{"formula": "NaCe3GeS7 (hexagonal)", "source": "lab-measured", "unit cell": "a = 10.225 Å, c = 5.803 Å"}
{"formula": "MgCd3 (P63/mmc, Ni3Sn type)", "source": "lab-measured", "unit cell": "a = 6.23 Å, c = 5.04 Å"}
{"formula": "Mg3Al2Si3O12 (Ia-3d, pyrope (garnet), 296 K)", "source": "lab-measured", "unit cell": "a = 11.454 Å"}
{"formula": "Ca2La2CuTi2O10 (I4/mmm, Ruddlesden-Popper type)", "source": "lab-measured", "unit cell": "a = 3.884 Å, c = 27.727 Å"}
{"formula": "Th3As4 (I-43d, Th3P4 type)", "source": "lab-measured", "unit cell": "a = 8.843 Å"}
{"formula": "Li5B7O12.5Cl (F23, boracite type)", "source": "lab-measured", "unit cell": "a = 12.136 Å"}
{"formula": "CoRh2S4 (Fd-3m, spinel)", "source": "lab-measured", "unit cell": "a = 9.74 Å"}
{"formula": "AgInSe2 (I-42d, powder, chalcopyrite, 751 K)", "source": "lab-measured", "unit cell": "a = 6.091 Å, c = 11.7 Å"}
{"formula": "BeCl2(H2O)4.5 (monoclinic)", "source": "lab-measured", "unit cell": "a = 6.48 Å, b = 13.19 Å, c = 7.9 Å"}
{"formula": "ZnS (P63mc, 4H)", "source": "lab-measured", "unit cell": "a = 3.82 Å, c = 12.48 Å"}
{"formula": "GeTe (Fm-3m, NaCl type)", "source": "lab-measured", "unit cell": "a = 5.986 Å"}
{"formula": "La0.65Ce0.35Ni3.55Co0.75Mn0.4Al0.3", "source": "lab-measured", "unit cell": "a = 5.017 Å, c = 4.045 Å"}
{"formula": "Cu4SnS4 (β, orthorhombic)", "source": "lab-measured", "unit cell": "b = 7.69 Å"}
{"formula": "Cr5Si3B (P63/mcm, Mn5Si3 type (D88))", "source": "lab-measured", "unit cell": "a = 7.06 Å, c = 4.73 Å"}
{"formula": "BiSe (hP12)", "source": "lab-measured", "unit cell": "a = 4.18 Å"}
{"formula": "EuBa2Cu3O6.77 (powder, 293 K)", "source": "lab-measured", "unit cell": "a = 3.853 Å, b = 3.908 Å, c = 11.746 Å"}